## HgSe (298 K)
Measured results
elastic constant C11: 59.5 GPa

## GaAs (F-43m, zincblende, pure)
Measured results
elastic constant C11: 118.1 GPa